Laboratory data

composition, source, bulk modulus [GPa]
"Mg2SiO4 (β, isothermal, assessed value, 298 K)", experimental, 172.47
Th (140 K), experimental, 57.9
"CaF2 (Fm-3m, fluorite, bulk material, not nanocrystals)", experimental, 87
"Na0.55WO3 (perovskite, linear P-V fit)", experimental, 105
"Be2SiO4 (phenakite, isothermal)", experimental, 201
V, experimental, 155.86
"CaMgSi2O6 (clinopyroxene, from high-pressure experiments)", experimental, 114
Ti, experimental, 108.6
Ne (fcc), experimental, 1.1
Mn, experimental, 124
"MgO (cubic, from single-crystal elastic constants, 573 K)", experimental, 154.3
UN, experimental, 193